composition	Knoop hardness (measured) [kgf/mm²]
CaSO4(H2O)2 (gypsum, approximate value)	50
C (Fd-3m, diamond, average over a range of values)	7000
Al2O3 (ceramic, sintered, density 3.8 g/cm3)	1600
TlCl (cubic, 500 g load, <100> and <110> directions)	12.8
EuB6 (load 1 N, 300 K)	1840
CaF2 (Fm-3m, fluorite)	163
NaCl (100 g load)	18.2
Al2O3 (R-3c, corundum, on face perpendicular to c axis)	1800
CrN (film, 20 um arc coating on hardmetal, 50 gf load, 298 K)	2900
(ZrO2)0.88(Y2O3)0.12 (Fm-3m, cubic, typical composition, 12% yttria)	1150
AlN (ceramic, hexagonal, 100 g load)	1170
Fe2O3 (hematite, 100 g load)	750
Cu (bulk, 15 g load)	99
CdTe	50
Cu (film, electrodeposited, cyanide bath with Rochelle salts, no ultrasonic agitation, 200 g load)	167
TaB2 (P6/mmm, AlB2 type, 100 g load)	2615
LiF (Fm-3m, (110) face, rocksalt, along [1-11])	120
TiO2 (1 kg load)	792
KBr (Fm-3m, (100) face, NaCl structure, along [110])	6.3
MgF2 (Irtran 1)	576
Al2O3 (ceramic, 99.7% alumina, 2 kg load)	1246
HfN (film, activated reactive evaporation coating on high-speed steel, deposited at 550 C)	2310
Fe3C (cementite)	1025
NaCl (along [100])	18.7
Sc	50
SiO2 (quartz, 500 g load)	741
ZnSe (F-43m, zincblende, 300 K)	150
TiB2 (hexagonal)	3500
TaC (face centered cubic, 673 K)	1500
PuC0.8 (cubic)	900
Be2C (ceramic, hot pressed, 90-96% pure, about 92% dense, 298 K)	2700
USi (Pnma, FeB type, 25 g load)	645